## PbMo6S8 (Chevrel, from transverse sound mode, sample density 5.75 g/cm3, 100 K)
Measured results
shear modulus: 21.4 GPa

## Si3N4 (ceramic, hot-pressed NC-132, with sintering additive, uncorroded)
Measured results
shear modulus: 121 GPa

## Nd3Ga5O12 (Ia-3d, garnet, Hill average of single-crystal elastic constants, 293 K)
Measured results
shear modulus: 83.54 GPa

## SiO2 (polycrystal, trigonal, polycrystal average from single-crystal data, 293 K)
Measured results
shear modulus: 44 GPa

## MnO (Fm-3m, rock salt, Hill average from single-crystal constants, 296 K)
Measured results
shear modulus: 68.49 GPa

## CaCO3 (R-3c, calcite)
Measured results
shear modulus: 29 GPa

## Ti (high purity)
Measured results
shear modulus: 40 GPa

## Mg (polycrystal, commercial purity, 293 K)
Measured results
shear modulus: 16 GPa

## In (face-centred tetragonal)
Measured results
shear modulus: 3.73 GPa

## Fe0.92O (wustite, isotropic average from single-crystal constants, 298 K)
Measured results
shear modulus: 46.1 GPa

## Th (298 K)
Measured results
shear modulus: 28 GPa

## Dy2SrAl2O7
Measured results
shear modulus: 109 GPa